Reported measurements

Experiments find that La (Fm-3m, β) has a superconducting temperature of 6.3 K.

Experiment gives LuRh1.2Sn4 (film, sputtered, annealed at 525 °C, RRR 11) a superconducting temperature of 3.8 K.

Experiment gives Zr0.99V0.01B2 (P6/mmm, polycrystal, AlB2 type) a superconducting temperature of 6.4 K.

Experiments find that CeCoIn5 (zero field) has a superconducting temperature of 2.3 K.

Experiments find that As3Sn4 has a superconducting temperature of 1.19 K.

Experiment gives ScAu (Pm-3m, CsCl type) a superconducting temperature of 2 K.

Experiment gives Sn (mean atomic mass 118.7) a superconducting temperature of 3.7419 K.

Experiments find that V3Ga (Pm-3n, β-W) has a superconducting temperature of 14.8 K.